Values from experiment

Researchers measured SrBi2Ta2O9 (film) and found that its band gap is 4.1 eV.
Researchers measured CuInSe2 (chalcopyrite, direct) and found that its band gap is 1.0 eV.
Researchers measured GaN (P63mc, wurtzite, direct (Γ, A valence band), extrapolated to 0 K, 0 K) and found that its band gap is 3.5 eV.
When PbS (bulk) is measured, the band gap is 0.5 eV.
Researchers measured CuGaTe2 (I-42d, chalcopyrite) and found that its band gap is 1.2 eV.
When ZnSiP2 (I-42d, pseudodirect, possibly indirect or defect-related; E perpendicular to c, absorption, 77 K) is measured, the band gap is 2.1 eV.
When FeP2 (thermal gap, resistivity vs temperature, 400 to 550 K) is measured, the band gap is 0.4 eV.
Researchers measured MnP4 (C2/c, monoclinic 8-layer (8L), thermal gap, twice the resistivity activation energy, resistivity vs temperature) and found that its band gap is 0.3 eV.
Researchers measured CdGeAs2 (direct, 298 K) and found that its band gap is 0.6 eV.
When Pb5Sb4S11 (synthetic) is measured, the band gap is 1.4 eV.
When (Ga2Se3)5(Sm2Se3) (solid solution 5Ga2Se3-Me2Se3) is measured, the band gap is 2.1 eV.
Researchers measured SnO2 (direct, 300 K) and found that its band gap is 3.6 eV.
Researchers measured RbI (Fm-3m, NaCl structure) and found that its band gap is 6.2 eV.
Researchers measured ZnTe (0 K) and found that its band gap is 2.4 eV.
Researchers measured AgInS2 (I-42d, chalcopyrite) and found that its band gap is 1.9 eV.
Researchers measured Si (Fd-3m, diamond) and found that its band gap is 1.2 eV.
Researchers measured EuS and found that its band gap is 1.6 eV.
Researchers measured TiO2 (P42/mnm, rutile, indirect) and found that its band gap is 3.0 eV.
When Al0.35Ga0.65As (direct) is measured, the band gap is 1.9 eV.
Researchers measured GaN (direct, 300 K) and found that its band gap is 3.4 eV.
When Ga0.82Al0.18As (direct, Varshni fit extrapolated to 0 K, photoreflectance, 0 K) is measured, the band gap is 1.8 eV.
When Bi2Te3 (trigonal, 286 K) is measured, the band gap is 0.1 eV.
Researchers measured SiC (P63mc, 6H, 300 K) and found that its band gap is 3.0 eV.
When ZnO (n-type) is measured, the band gap is 3.3 eV.